Measured properties

## BaPb0.73Bi0.27O3
Lab-measured results
superconducting temperature: 13 K

## YBa2Cu3O6.85 (film, highest value among laser-ablated films, deposition temperature probably below optimum)
Lab-measured results
superconducting temperature: 87 K

## Tl2Ba2Ca3Cu4O12 (nominal oxygen content)
Lab-measured results
superconducting temperature: 119 K

## La0.35Y0.65
Lab-measured results
superconducting temperature: 0.4 K